Measured properties

Task: give the experimental result for MgAl2O4 (Fd-3m, ceramic, spinel, 293 to 773 K).
Answer: linear thermal expansion coefficient 7.33 10⁻⁶/K

Q: What linear thermal expansion coefficient has been measured for SiO2 (α-tridymite, 293 to 373 K)?
A: 17.5 10⁻⁶/K.

Task: give the experimental result for SiC (P63mc, 6H, along a).
Answer: linear thermal expansion coefficient 4.2 10⁻⁶/K

Q: What linear thermal expansion coefficient has been measured for SiC (ceramic, sintered with small B and C additions, 298 to 1273 K)?
A: 4 10⁻⁶/K.

Q: What linear thermal expansion coefficient has been measured for LiB3O5 (along y)?
A: -88 10⁻⁶/K.

Q: What linear thermal expansion coefficient has been measured for SrMo0.9Fe0.1O3 (perovskite, oxygen-deficient, in air, 573 to 1123 K)?
A: 13.8 10⁻⁶/K.

Task: give the experimental result for EuF2 (Fm-3m, CaF2 structure, 298 K).
Answer: linear thermal expansion coefficient 14.7 10⁻⁶/K

Q: What linear thermal expansion coefficient has been measured for W (slope at 0 C from quadratic length fit, 273 K)?
A: 4.28 10⁻⁶/K.